formula, source, longitudinal speed of sound [m/s]
"Ni (polycrystal, unmagnetized)", experimental, 5480
"AlN (film, oriented film)", experimental, 11300
V (293 K), experimental, 6023
Ta (293 K), experimental, 4240
"LiAlSi2O6 (spodumene, isotropic Voigt-Reuss-Hill average from single-crystal elastic constants)", experimental, 8410